Values from experiment

Measurements on HgCl (298 K) yield a formation enthalpy of -131.9 kJ/mol.